Laboratory data

[measured] AgInTe2 (approximate): band gap = 1.0 eV
[measured] Ag2In2SiSe2.94S3.06 (monoclinic): band gap = 2.13 eV
[measured] SiC (3C, indirect, 298 K): band gap = 2.4 eV
[measured] Hg0.67Cd0.33Te (direct, optical absorption, 300 K): band gap = 0.35 eV
[measured] Cd0.017Zn0.983O (P63mc, film, wurtzite): band gap = 3.18 eV
[measured] CdCr2Se4 (spinel, direct): band gap = 1.3 eV
[measured] CuNiO2 (film, sol-gel film, grain size 115 nm): band gap = 2.4 eV
[measured] CdTe (F-43m, zincblende, 75 K): band gap = 1.6 eV